[measured] Mn0.07Hg0.93Te (band overlap of semimetal, from two-carrier Kane-band analysis, 77 K): gap (negative if inverted) = -65 meV